Reported measurements

Measurements on Zn0.5Mg0.5Ga2O4 (spinel, direct, from α² plot, melt-grown, optical absorption, 298 K) yield an optical gap of 4.75 eV.
Measurements on TiO2 (amorphous, film, arc-deposited, amorphous or nanocrystalline, Tauc plot) yield an optical gap of 3.23 eV.
By experiment, one obtains for SnO2 (film, spin coated, annealed at 370 C, Tauc plot) an optical gap of 3.39 eV.
By experiment, one obtains for CdS (film, hexagonal, direct, air annealed with CdCl2, chemical bath pH 10.5, optical transmission) an optical gap of 2.3 eV.
By experiment, one obtains for SiC (R3m, 33R, exciton energy gap, exciton binding energy not added, 4.2 K) an optical gap of 3.0 eV.
By experiment, one obtains for Pr0.6Ca0.4MnO3 (perovskite, charge-ordered state, approximate, optical conductivity, 10 K) an optical gap of 0.2 eV.
By experiment, one obtains for Si (amorphous, film, CVD at 550 C in H2, Tauc plot) an optical gap of 1.47 eV.
Measurements on NaH3(SeO3)2 (approximate value, optical absorption edge, 298 K) yield an optical gap of 4.9 eV.
By experiment, one obtains for CdS (film, cubic, annealed at 300 C, 150 nm thick, 298 K) an optical gap of 2.32 eV.
Measurements on Cd0.96Ag0.04O (film, direct allowed Tauc fit, nominal Ag content, Tauc plot) yield an optical gap of 2.41 eV.
By experiment, one obtains for CuInSe2 (film, direct, film annealed at 400 C, Cu/In 1.07, Tauc plot) an optical gap of 1.14 eV.
By experiment, one obtains for CuSbSe2 (orthorhombic, solvothermally grown) an optical gap of 1.05 eV.